Pb (fcc, 293 K) | lab-measured | thermal conductivity 33 W/(m K)
Te (in the basal plane, 298 K) | lab-measured | thermal conductivity 2.08 W/(m K)
SiC (ceramic, pressureless sintered, 3.10 g/cm3) | lab-measured | thermal conductivity 77.46 W/(m K)
Ni (573 K) | lab-measured | thermal conductivity 55.4 W/(m K)
Al2O3 (α (sapphire), 298 K) | lab-measured | thermal conductivity 42 W/(m K)
SiO2 (amorphous, film, undoped plasma CVD oxide) | lab-measured | thermal conductivity 1.2 W/(m K)
MgSO4(H2O)7 (epsomite, crystal orientation unknown, 273 K) | lab-measured | thermal conductivity 2.43 W/(m K)
Tb (hcp, 293 K) | lab-measured | thermal conductivity 8.4 W/(m K)